Q: What thermal conductivity has been measured for KBr (Fm-3m, 500 K)?
A: 2.4 W/(m K).

Task: give the experimental result for ThO2 (ceramic, sintered, 3-7% porosity, 373 K).
Answer: thermal conductivity 9.2 W/(m K)

Task: give the experimental result for Al2O3 (ceramic, 99% Al2O3, density 3.8 g/cm3, 323 K).
Answer: thermal conductivity 25.1 W/(m K)

Task: give the experimental result for Ir0.25Pt0.75.
Answer: thermal conductivity 16.3 W/(m K)

Task: give the experimental result for Nb (1273 K).
Answer: thermal conductivity 69.2 W/(m K)

Task: give the experimental result for Al2O3 (298 K).
Answer: thermal conductivity 29.3 W/(m K)

Task: give the experimental result for Th (80 K).
Answer: thermal conductivity 63 W/(m K)

Q: What thermal conductivity has been measured for Ti3AlCN (lattice part, 298 K)?
A: 36 W/(m K).

Task: give the experimental result for Al2SiO4F2 (topaz, along a, 298 K).
Answer: thermal conductivity 21.9 W/(m K)

Task: give the experimental result for UO2 (772 K).
Answer: thermal conductivity 4.4 W/(m K)

Q: What thermal conductivity has been measured for Bi2Te2.7Se0.3 (film, n-type, nanocrystalline, 60 nm grains, annealed at 250 C, 300 K)?
A: 0.8 W/(m K).

Q: What thermal conductivity has been measured for Si3N4 (ceramic, sintered, 300 to 600 K)?
A: 16 W/(m K).

Q: What thermal conductivity has been measured for Pt (291 K)?
A: 69.6 W/(m K).

Q: What thermal conductivity has been measured for CoAs2.94Sb0.06 (skutterudite, lattice part)?
A: 5.7 W/(m K).

Q: What thermal conductivity has been measured for Cu (673 K)?
A: 378.6 W/(m K).

Task: give the experimental result for Mg2Al4Si5O18 (ceramic, cordierite).
Answer: thermal conductivity 3.17 W/(m K)

Task: give the experimental result for Fe (373 K).
Answer: thermal conductivity 69 W/(m K)

Task: give the experimental result for NiO (compact, 700 K).
Answer: thermal conductivity 6.28 W/(m K)

Task: give the experimental result for Al2O3 (ceramic, 99.5% purity, 3.9 g/cm3, grain size 6 um).
Answer: thermal conductivity 30 W/(m K)

Task: give the experimental result for Cu0.6Ni0.4 (polycrystal, 293 K).
Answer: thermal conductivity 22.6 W/(m K)

Task: give the experimental result for Pt (from heat flux at 100 K/cm gradient).
Answer: thermal conductivity 73 W/(m K)

Task: give the experimental result for BN (ceramic, hot-pressed, perpendicular to pressing direction, 1273 K).
Answer: thermal conductivity 27 W/(m K)

Q: What thermal conductivity has been measured for SiC (ceramic, typical structural ceramic, 298 K)?
A: 62.8 W/(m K).

Task: give the experimental result for Cd3As2 (1.7e+19 carriers per cm³, total, exceptionally high carrier concentration).
Answer: thermal conductivity 8 W/(m K)

Task: give the experimental result for CaSO4 (polycrystal, anhydrite, mineral aggregate, average over orientations, 298 K).
Answer: thermal conductivity 4.76 W/(m K)

Task: give the experimental result for SrCl2 (ceramic, hot-pressed, impure, corrected for 3 vol% TiO2 opacifier, 300 K).
Answer: thermal conductivity 2.11 W/(m K)

Q: What thermal conductivity has been measured for Gd3Sc2Ga3O12 (Nd,Cr-codoped)?
A: 6.02 W/(m K).

Q: What thermal conductivity has been measured for Sb (polycrystal, 80 K)?
A: 55 W/(m K).

Task: give the experimental result for C (monolayer, graphene, suspended, exfoliated, in the basal plane, 325 K).
Answer: thermal conductivity 1800 W/(m K)

Task: give the experimental result for Fe0.9939Mn0.0061.
Answer: thermal conductivity 61.9 W/(m K)

Q: What thermal conductivity has been measured for Ni0.78Cr0.22 (composition converted from weight %, 293.15 K)?
A: 12.56 W/(m K).

Q: What thermal conductivity has been measured for KAl3Si3O10(OH)2 (muscovite, parallel to cleavage plane, average, in the basal plane)?
A: 3.89 W/(m K).